HoPt2Al3 (Cmmm, YPt2Al3 type) by measurement -> Curie-Weiss temperature 2 K